Measured properties

Researchers measured WSe2 and found that its cohesive energy is 5.13 eV per atom.
When Ta (sublimation energy) is measured, the cohesive energy is 8.1 eV per atom.
Researchers measured Ag (Fm-3m, fcc) and found that its cohesive energy is 2.97 eV per atom.
Researchers measured LaF3 and found that its cohesive energy is 6.13 eV per atom.
When GaAs (printed per chemical bond, four bonds per atom pair) is measured, the cohesive energy is 3.26 eV per atom.
When Re (0 K) is measured, the cohesive energy is 8.1 eV per atom.
When Be (P63/mmc, hcp) is measured, the cohesive energy is 3.34 eV per atom.
Researchers measured Ru (heat of sublimation at 298 K, 298 K) and found that its cohesive energy is 6.68 eV per atom.